Reported measurements

[measured] Ca3Al2O6 (cubic, incongruent): melting point = 1539 °C
[measured] MgCr2O4 (Fd-3m, spinel, approximate): melting point = 2350 °C
[measured] Cu2HgSnSe4 (tetragonal): melting point = 710 °C
[measured] Al2O3 (polycrystal, commercial fiber, >99 wt% Al2O3): melting point = 2045 °C
[measured] SnH4: melting point = -146 °C
[measured] CoF2 (tetragonal): melting point = 1127 °C
[measured] CoO (Co-deficient, Co1-xO): melting point = 1810 °C
[measured] CrCl3: melting point = 1150 °C
[measured] ReF7 (cubic): melting point = 48.3 °C
[measured] PuB4 (tetragonal): melting point = 2050 °C
[measured] Ca2Fe2O5 (srebrodolskite): melting point = 1450 °C
[measured] USn3 (Pm-3m, Cu3Au type (L1_2), incongruent (peritectic)): melting point = 1350 °C
[measured] SnF2: melting point = 213 °C
[measured] AuZn (β): melting point = 760 °C
[measured] ErBr3 (under argon): melting point = 923 °C
[measured] Nd2O3: melting point = 2275 °C